Table 2. Band gap of some solids
Material	E_g (eV)
SrRu4Sb12	0
ZnSnSb2	0.4